Measurements on NH4NiCl3 yield a Néel temperature of 9 K.

Measurements on TbMnO3 (Pnma, powder, orthorhombic perovskite, Tb moments only, short-range order, approximate, for Tb) yield a Néel temperature of 7 K.

Measurements on MnCoSi (Pnma, TiNiSi type, approximate) yield a Néel temperature of 380 K.

Measurements on Nd0.9Pr0.1CrO3 (Pnma, polycrystal, orthorhombic perovskite, Cr sublattice ordering) yield a Néel temperature of 226.7 K.

By experiment, one obtains for Co3O4 (Fd-3m, spinel, bulk) a Néel temperature of 30 K.

Measurements on CeAs yield a Néel temperature of 8 K.

Measurements on CePd2Ga (Pnma, YPd2Si type, approximate value) yield a Néel temperature of 3 K.

By experiment, one obtains for CrAs (Pnma, MnP type, double-helix order, first-order transition) a Néel temperature of 250 K.

By experiment, one obtains for CuClLa(Nb0.8Ta0.2)2O7 (P4/mmm, ordered and disordered states coexist) a Néel temperature of 7 K.

Measurements on Ni0.857Co0.143Cl2(H2O)6 yield a Néel temperature of 4.71 K.

By experiment, one obtains for LiFeO2 (β) a Néel temperature of 42 K.

Measurements on LiCrS2 (P-3m1, filled CdI2 type, approximate) yield a Néel temperature of 55 K.

By experiment, one obtains for TbPO4 (I41/amd, zircon) a Néel temperature of 2.17 K.

By experiment, one obtains for FeP a Néel temperature of 126 K.

By experiment, one obtains for Eu0.5Ca0.5Fe2As2 (I4/mmm, ThCr2Si2 type, ordering of Eu2+ moments, approximate, in 50 Oe, for Eu) a Néel temperature of 9 K.

Measurements on CeRh0.6Pd0.4Sn (P-62m, polycrystal, ZrNiAl type) yield a Néel temperature of 0.7 K.

By experiment, one obtains for SmCo3B2 (ferromagnetic below about 42 K) a Néel temperature of 46.5 K.

By experiment, one obtains for EuPb3 a Néel temperature of 20 K.

By experiment, one obtains for EuPdSn (Pnma, TiNiSi type) a Néel temperature of 13 K.

By experiment, one obtains for CoO (approximate value) a Néel temperature of 290 K.

Measurements on EuAl2Ge2 (P-3m1, CaAl2Si2 type) yield a Néel temperature of 27 K.

Measurements on SrLaFeO4 (perovskite) yield a Néel temperature of 351 K.

Measurements on Cs3C60 (fcc, approximate) yield a Néel temperature of 2.2 K.

By experiment, one obtains for GeFe2O4 (cubic spinel) a Néel temperature of 10 K.